Experiments find that SiC (6H, along c, 298 K) has a linear thermal expansion coefficient of 2.9 10⁻⁶/K.
Experiment gives KNaCaTh(Si8O20) (tetragonal, along c, 298 K) a linear thermal expansion coefficient of 8.3 10⁻⁶/K.
Experiment gives Al (Fm-3m, fcc, 293 to 773 K) a linear thermal expansion coefficient of 27 10⁻⁶/K.
Experiment gives C (diamond, 13C isotope) a linear thermal expansion coefficient of 1.3 10⁻⁶/K.
Experiments find that CaMg0.7Al0.6Si1.7O6 (clinopyroxene, along b) has a linear thermal expansion coefficient of 13 10⁻⁶/K.
Experiments find that Ni0.78Cr0.22 (80 wt% Ni, 20 wt% Cr) has a linear thermal expansion coefficient of 14 10⁻⁶/K.
Experiments find that W (cubic, 298 K) has a linear thermal expansion coefficient of 4.3 10⁻⁶/K.
Experiment gives NH4H2PO4 (along c, 223 to 323 K) a linear thermal expansion coefficient of 4.2 10⁻⁶/K.
Experiments find that NaBr (300 K) has a linear thermal expansion coefficient of 42 10⁻⁶/K.
Experiments find that Cr2N (approximate, 700 to 811 K) has a linear thermal expansion coefficient of 8.6 10⁻⁶/K.
Experiments find that (ZrO2)0.92(Y2O3)0.08 (Fm-3m, ceramic, cubic fluorite, 298 to 1273 K) has a linear thermal expansion coefficient of 10 10⁻⁶/K.
Experiments find that CaSiO3 (wollastonite, 298 to 1073 K) has a linear thermal expansion coefficient of 6.7 10⁻⁶/K.
Experiments find that ThO2 (ceramic, 2240 to 2520 K) has a linear thermal expansion coefficient of 13 10⁻⁶/K.
Experiments find that AlSb (F-43m, zincblende) has a linear thermal expansion coefficient of 4.9 10⁻⁶/K.
Experiments find that Ti5Si3 (hexagonal, 298 to 1273 K) has a linear thermal expansion coefficient of 10 10⁻⁶/K.
Experiments find that ThO2 (ceramic, 560 to 1120 K) has a linear thermal expansion coefficient of 9.9 10⁻⁶/K.